Reported measurements

Q: What reflectance has been measured for Ti1.91Zr0.08Fe0.27Mg0.10Cr0.25Al0.07Ca0.12Si0.02O5 (at 700 nm, 30 um lunar mineral grain, optically isotropic section, composition from microprobe)?
A: 16.2 %.

Task: give the experimental result for SiC (at 2000 nm, polished surface).
Answer: reflectance 20 %

Task: give the experimental result for Fe3O4 (at 589 nm, magnetite).
Answer: reflectance 21 %

Task: give the experimental result for GaAs (at 413.3 nm, calculated from measured dielectric function).
Answer: reflectance 47.2 %

Task: give the experimental result for PdAsSe (at 546 nm, kalungaite, in air, natural mineral).
Answer: reflectance 46.9 %

Q: What reflectance has been measured for Fe (at 2000 nm, polished, near-normal incidence)?
A: 78 %.

Task: give the experimental result for Ag (at 320 nm, reflectance minimum).
Answer: reflectance 6 %

Task: give the experimental result for AgBr (at 52000 nm, residual-ray band).
Answer: reflectance 6.1 %

Q: What reflectance has been measured for Rh (polycrystal, at 10000 nm, fcc, polished)?
A: 97.5 %.

Task: give the experimental result for MoS2 (molybdenite, hexagonal, visible light, in the basal plane).
Answer: reflectance 41.7 %

Task: give the experimental result for Cr (film, at 10100 nm, plated on stainless steel, 298 K).
Answer: reflectance 90 %

Task: give the experimental result for Cu2FeSn3S8 (I41/a, at 400 nm, rhodostannite, R2, polished section of natural mineral).
Answer: reflectance 30.4 %